The band gap of MgZn2 is 0 eV, as it is metallic.

How wide is the band gap in SrZnSnS4? It's 2.83 eV.